Measured properties

Experiment gives C8KHg a superconducting temperature of 1.7 K.

Experiments find that Tl0.6LaSrCu1.4O5 (zero resistance) has a superconducting temperature of 26 K.

Experiment gives Nb3Sn (Pm-3n, film, A15, heavily damaged by 2 MeV 4He irradiation to saturation) a superconducting temperature of 3 K.

Experiment gives Dy1.2Mo6S8 (R-3, Chevrel) a superconducting temperature of 2.1 K.

Experiments find that YBa2(Cu0.98Fe0.02)3O7 (film, zero resistance, nominal 2 at.% Fe) has a superconducting temperature of 78 K.

Experiment gives TlSr2Ca0.75Nd0.25Cu2O7 a superconducting temperature of 82 K.

Experiments find that Bi2CaSr2Cu2O8 (approximate value) has a superconducting temperature of 90 K.

Experiments find that LaMo6Se8 (R-3, Chevrel phase, rhombohedral) has a superconducting temperature of 11 K.

Experiments find that Sc0.7Y0.3Ni2B2C has a superconducting temperature of 14 K.

Experiments find that Al has a superconducting temperature of 1.2 K.

Experiment gives YBa2Cu3O6.60 (ceramic, orthorhombic, quenched from 600 C, broad, 10-90% transition width 22 K) a superconducting temperature of 66 K.

Experiments find that La0.55Lu0.45 (hexagonal) has a superconducting temperature of 2.2 K.